Laboratory data

| composition | density [g/cm³], measured |
|---|---|
| SiO2 (cristobalite, artificial, 298 K) | 2.319 |
| NaAlSiO4 (nephelite, 294 K) | 2.619 |
| MnO (Fm-3m, halite, calculated from molar volume) | 5.37 |
| Au0.599Ag0.312Cu0.089 | 15.8 |
| Ti (printed as specific gravity) | 4.54 |
| NaAl(SO4)2(H2O)11 (mendozite, specific gravity of mineral) | 1.73 |
| BN (hexagonal, theoretical full density) | 2.25 |
| Co (P63/mmc, α (hcp), 293 K) | 8.89 |
| Ni (commercially pure, annealed) | 8.89 |
| KLi2AlSi4O10F2 (C2/m, polylithionite, natural mineral, some OH for F) | 2.817 |
| BaBe2Si2O7 (Pna21, barylite, calculated from X-ray cell) | 3.99 |
| Ba2CaMgAl2F14 (usovite, measured specific gravity) | 4.18 |
| LiNa5Mo9O30 | 4.04 |
| Si (Si-III (gamma), cubic, metastable, after pressure release) | 2.559 |
| Rh (at STP) | 12.41 |
| LaYbS3 (α, YScS3 type) | 5.57 |
| Ag0.25Pb3.5Sb0.25Te4 (tetragonal, calculated from X-ray cell) | 8.038 |
| SiC (polycrystal, CVD, average of commercial grades) | 3.2 |
| NaCeSr3(PO4)3F (P-3, belovite-(Ce), natural mineral) | 4.19 |
| KGd(WO4)2 (Yb-doped) | 7.27 |
| Cu (Fm-3m, polycrystal, fcc, oxygen-free copper, 293 K) | 8.94 |
| La2Se3 (cubic) | 6.15 |
| SrAl4 | 2.948 |
| AgSbS2 (miargyrite, specific gravity of mineral) | 5.25 |